Experimental results

Experiment gives NaCl (halite, isotropic polycrystal average) a bulk modulus of 24.8 GPa. Experiment gives Sm (α, 298 K) a bulk modulus of 37.8 GPa. Experiments find that AlN has a bulk modulus of 202 GPa. Experiments find that CsBr (Pm-3m, CsCl type) has a bulk modulus of 15.5 GPa. Experiment gives MgAl7O11.5 (Fd-3m, spinel, adiabatic, 298 K) a bulk modulus of 206.3 GPa. Experiment gives Al2O3 (ceramic, commercial AD-995 alumina, specific gravity 3.84, not fully dense) a bulk modulus of 207 GPa. Experiment gives CaO (powder, lime, isothermal) a bulk modulus of 111 GPa. Experiment gives AgBr a bulk modulus of 40.5 GPa. Experiment gives Ag (fcc) a bulk modulus of 100.7 GPa. Experiment gives Nb (Im-3m, bcc, adiabatic, 300 K) a bulk modulus of 172 GPa. Experiments find that Sm (300 K) has a bulk modulus of 37.7 GPa. Experiments find that Mg2SiO4 (wadsleyite, adiabatic, hydrous with 0.84 wt% H2O, 298 K) has a bulk modulus of 160.3 GPa.